Table 6. Energy gap of some solids
Material	Eg (eV)
CdYb₂S₄	2.5
YbCuGe	0